{"formula": "Dy", "source": "measured", "saturation magnetisation [T]": 3.7}
{"formula": "MnBi (permanent magnet material, 4piM)", "source": "measured", "saturation magnetisation [T]": 0.78}
{"formula": "Fe (99% pure)", "source": "measured", "saturation magnetisation [T]": 2.16}
{"formula": "Ba5Zn2Ti3Fe12O31 (18H, 298 K)", "source": "measured", "saturation magnetisation [T]": 0.095}